Laboratory data

| formula | Young's modulus [GPa], experimental |
|---|---|
| Si3N4 (P63/m, ceramic, β, sintered) | 304 |
| Be (listed as reinforcing material) | 300 |
| Ni (approximate) | 200 |
| Si3N4 (ceramic) | 284 |
| Cu6Sn5 (hexagonal, compression axis 33 degrees from c-axis, along 33° from c, 298 K) | 129 |
| Al6Si2O13 (ceramic, mullite, reaction-sintered ZrO2-free mullite, not fully dense, may contain residual silica glass, 298 K) | 200 |
| Ho (293 K) | 67.1 |
| Mo (Im-3m, bcc) | 338 |
| LiF (Fm-3m) | 110 |
| Ni | 207 |
| Be | 302 |
| Pd64Ni16P20 (amorphous, 298 K) | 91.9 |